Experimental results

Measurements on Ni0.475Al0.525 (Pm-3m, B2, for Co, 1423 K) yield a diffusion coefficient of 1e-11 cm²/s.
Measurements on Si (intrinsic diffusion, for B, 1373 K) yield a diffusion coefficient of 1.8e-13 cm²/s.